Values from experiment

- Nb0.025Zr0.95Mo0.025 (polycrystal, for Nb, 1473 to 1773 K): activation energy of diffusion (experimental) 213.5 kJ/mol
- Zr0.902Nb0.098 (for Zr, 1173 to 1473 K): activation energy of diffusion (experimental) 147 kJ/mol
- Li (for Au, 300 to 441 K): activation energy of diffusion (experimental) 44.9 kJ/mol
- Fe (ferrite (α, bcc), for N): activation energy of diffusion (experimental) 73 kJ/mol